Reported measurements

In the laboratory, K2SO4 (I) shows a heat of fusion of 36.65 kJ/mol.